GaAs0.75P0.25 (polycrystal, at 780 nm, Se- or Te-doped, n~1e18 cm-3, 87 K) | experimental | refractive index 3.5